La3NbO7 is known to have a forbidden gap of approximately 3.9 eV.

The forbidden gap of La3Rh4Sn13 is 0 eV, as it is metallic.